compound, source, shear modulus [GPa]
Te0.068Se0.932 (amorphous), experimental, 3.89